Reported measurements

In the laboratory, KH2PO4 (rms optical field, 30 ps laser pulses, bulk) shows a breakdown field of 22 MV/cm.
According to lab measurements, SiO2 (amorphous, at 1060 nm, optical breakdown, 30 ps Nd:YAG laser pulses) has a breakdown field of 12 MV/cm.
In the laboratory, Ta2O5 (film, approximate value) shows a breakdown field of 3 MV/cm.
In the laboratory, KMg3AlSi3O10F2 (fluorophlogopite, dielectric strength, synthetic mica) shows a breakdown field of 1.2 MV/cm.
In the laboratory, Al2O3 (ceramic, α) shows a breakdown field of 0.1 MV/cm.
In the laboratory, AlN (film, pulsed laser deposited on Si, 298 K) shows a breakdown field of 2.5 MV/cm.
In the laboratory, SiO2 (amorphous, film, electron-beam-assisted CVD, 350 °C substrate, 198 nm thick) shows a breakdown field of 3.8 MV/cm.
In the laboratory, Ga2O3 (β, perpendicular to (100) plane, nanobelt on graphene vertical device) shows a breakdown field of 5.2 MV/cm.
According to lab measurements, SiO2 (film, thermally grown film) has a breakdown field of 10 MV/cm.
In the laboratory, SiO2 (amorphous, film) shows a breakdown field of 14 MV/cm.
According to lab measurements, Si (approximate, 298 K) has a breakdown field of 0.3 MV/cm.
In the laboratory, NaF (d.c., 298 K) shows a breakdown field of 2.4 MV/cm.